Measured properties

formula	reflectance (lab-measured) [%]
Fe (at 563.5 nm)	56.3
Ni (at 619.9 nm)	64.9
Mg (at 589 nm)	92.9
La (at 404.6 nm)	51